Laboratory data

Sn (body-centered tetragonal) was studied experimentally, and its thermal conductivity equals 0.668 W/(cm K).
GaN (film, epitaxial layer) was studied experimentally, and its thermal conductivity equals 1.3 W/(cm K).
As measured, Gd (provisional value, along c, 273.2 K) is found to have a thermal conductivity of 0.104 W/(cm K).
As measured, Ni (fcc, 298 K) is found to have a thermal conductivity of 0.91 W/(cm K).
Pt (100 K) was studied experimentally, and its thermal conductivity equals 0.79 W/(cm K).
SiO2 (amorphous, film, thermally grown oxide) was studied experimentally, and its thermal conductivity equals 0.014 W/(cm K).
As measured, AlP (300 K) is found to have a thermal conductivity of 1.3 W/(cm K).
As measured, Al2O3 (along c, 298 K) is found to have a thermal conductivity of 0.35 W/(cm K).
Mg (purity at least 99.9%, 1 K) was studied experimentally, and its thermal conductivity equals 1.3 W/(cm K).
Bi0.5Sb1.5Te3 (p-type) was studied experimentally, and its thermal conductivity equals 0.0127 W/(cm K).
C (Fd-3m, diamond, synthetic, isotopically enriched to 99.9% C-12, 298 K) was studied experimentally, and its thermal conductivity equals 30 W/(cm K).
As measured, S (amorphous, recommended value, high purity, 90 K) is found to have a thermal conductivity of 0.00163 W/(cm K).